Laboratory data

- PtBr2 (298 K): standard entropy (experimental) 151 J/(mol K)